By experiment, one obtains for Al0.70Ga0.30As (indirect gap, photoluminescence) a pressure slope of the gap of -15 meV/GPa.

Measurements on GaAs (direct gap E0, linear coefficient) yield a pressure slope of the gap of 108 meV/GPa.

Measurements on GaN (P63mc, wurtzite, linear term of quadratic fit) yield a pressure slope of the gap of 42 meV/GPa.

By experiment, one obtains for C60 (film, fullerene, initial zero-pressure slope, high-energy absorption threshold, optical absorption edge) a pressure slope of the gap of -140 meV/GPa.

By experiment, one obtains for Hg0.87Cd0.13Te (signed Gamma6-Gamma8 gap E0) a pressure slope of the gap of 95 meV/GPa.

By experiment, one obtains for GaAs a pressure slope of the gap of 113 meV/GPa.

Measurements on Si yield a pressure slope of the gap of -14.1 meV/GPa.

Measurements on ZnS (F-43m, sphalerite) yield a pressure slope of the gap of 56 meV/GPa.

By experiment, one obtains for GaSe (P-6m2, ε, indirect gap, optical absorption, 300 K) a pressure slope of the gap of -115 meV/GPa.

By experiment, one obtains for Te (direct, from exponential fit to pressure dependence, photoconductivity) a pressure slope of the gap of -201 meV/GPa.

Measurements on Cd3As2 (slope of the size of the inverted s-p gap E0 at zone centre, transport under pressure) yield a pressure slope of the gap of -57 meV/GPa.

By experiment, one obtains for PbS (direct gap, optical absorption edge, 295 K) a pressure slope of the gap of -91 meV/GPa.

By experiment, one obtains for GaAs (direct gap, linear term of quadratic fit to absorption edge, 298 K) a pressure slope of the gap of 120 meV/GPa.

Measurements on TlInSe1.9S0.1 (I4/mcm, TlSe type, indirect gap, optical absorption) yield a pressure slope of the gap of -145 meV/GPa.

By experiment, one obtains for Cd0.73Zn0.27Se (P63mc, wurtzite) a pressure slope of the gap of 35.4 meV/GPa.

By experiment, one obtains for CdTe (electroreflection) a pressure slope of the gap of 79 meV/GPa.

By experiment, one obtains for GaAs (direct gap, optical absorption) a pressure slope of the gap of 125 meV/GPa.

Measurements on Ga0.65Al0.35As (film, direct (Gamma), barrier layer of multilayer, modulated absorption under pressure) yield a pressure slope of the gap of 94.5 meV/GPa.

By experiment, one obtains for GaP (indirect gap, Gamma-X) a pressure slope of the gap of -11 meV/GPa.

By experiment, one obtains for PbSe (laser emission under pressure, 77 K) a pressure slope of the gap of -82 meV/GPa.

By experiment, one obtains for GaN (P63mc, film, wurtzite, from I2 bound-exciton line shift, epilayer on sapphire, up to 7 GPa, photoluminescence, 300 K) a pressure slope of the gap of 47 meV/GPa.

Measurements on GaN (P63mc, wurtzite, linear coefficient of quadratic fit, 298 K) yield a pressure slope of the gap of 47 meV/GPa.

Measurements on InP (direct gap, linear coefficient, absorption and photoluminescence, 298 K) yield a pressure slope of the gap of 84 meV/GPa.

Measurements on GaAs (direct gap, hydrostatic coefficient from [100] stress, piezoelectroreflectance) yield a pressure slope of the gap of 115 meV/GPa.

By experiment, one obtains for GaN (P63mc, wurtzite, linear coefficient at zero pressure) a pressure slope of the gap of 42 meV/GPa.

Measurements on GaAs (linear term, direct gap) yield a pressure slope of the gap of 126 meV/GPa.

Measurements on GaP (indirect, X1c conduction-band minimum) yield a pressure slope of the gap of -14 meV/GPa.

By experiment, one obtains for GaN (approximate value) a pressure slope of the gap of 40 meV/GPa.

Measurements on NdVO4 (P21/c, monazite, measured from 5.4 to 12 GPa, optical absorption, 298 K) yield a pressure slope of the gap of -19.5 meV/GPa.

Measurements on ZnTe yield a pressure slope of the gap of 115 meV/GPa.

Measurements on InSb (direct gap, approximate value) yield a pressure slope of the gap of 150 meV/GPa.

Measurements on InVO4 (phase II, optical absorption) yield a pressure slope of the gap of 13.5 meV/GPa.